{"formula": "SrMn0.6Nb0.4O3 (ceramic, apparent average in air, oxygen-nonstoichiometric, 300 to 800 K)", "source": "experimental", "linear thermal expansion coefficient [10⁻⁶/K]": 11.3}
{"formula": "SiC (6H, along a)", "source": "experimental", "linear thermal expansion coefficient [10⁻⁶/K]": 4.2}
{"formula": "Al2O3 (R-3c, ceramic, corundum, 99 wt% alumina ceramic)", "source": "experimental", "linear thermal expansion coefficient [10⁻⁶/K]": 6.7}
{"formula": "PrB6 (true coefficient, from linear fit in T over 273-973 K, 673 K)", "source": "experimental", "linear thermal expansion coefficient [10⁻⁶/K]": 7.72}